Laboratory data

CoSO4(H2O)7 | lab-measured | refractive index 1.477
As2S3 (at 671 nm, orpiment, Li line, middle principal value) | lab-measured | refractive index 2.8